Values from experiment

Experiments find that NaBH4 has a unit cell of a = 6.17 Å.

Experiments find that Ta2N (hexagonal) has a unit cell of a = 3.041 Å, c = 4.907 Å.

Experiments find that ZrP2O7 (K6_1 type) has a unit cell of a = 8.2 Å.

Experiments find that InAs (unstrained) has a unit cell of a = 6.06 Å.

Experiment gives NiAs (NiAs type) a unit cell of a = 3.6 Å, c = 5.01 Å.

Experiments find that NpF6 has a unit cell of a = 9.91 Å, b = 8.97 Å, c = 5.21 Å.

Experiment gives Cs11O3 a unit cell of a = 17.61 Å, b = 9.218 Å, c = 24.047 Å.

Experiments find that CaRuO3 (GdFeO3 type, Pnma setting) has a unit cell of a = 5.544 Å, b = 7.649 Å, c = 5.354 Å.

Experiments find that Nb2C (α, orthorhombic) has a unit cell of b = 4.97 Å.

Experiments find that ZnAl2S4 (Fd-3m, spinel) has a unit cell of a = 9.968 Å.

Experiments find that CaCO3 (powder, vaterite, precipitated at 50 C, no additive) has a unit cell of a = 4.123 Å, c = 8.484 Å.

Experiments find that Cu5(VO4)2O2 (stoiberite) has a unit cell of a = 15.654 Å, b = 6.054 Å, c = 8.385 Å.

Experiments find that CrN (Fm-3m, NaCl type) has a unit cell of a = 4.148 Å.

Experiment gives Pb2U13O41(H2O)12 (vandendriesscheite, natural mineral) a unit cell of a = 14.05 Å, b = 41.4 Å, c = 14.68 Å.

Experiment gives ErH2 (Fm-3m, fluorite type) a unit cell of a = 5.123 Å.

Experiments find that Ca0.82Th0.18F2.36 (Fm-3m, powder, fluorite-related) has a unit cell of a = 5.594 Å.